RuGa2 is a narrow-gap material whose band gap is 0.42 eV. The conduction band of gallium(II) selenide (GaSe) lies around 2.05 eV above its valence band.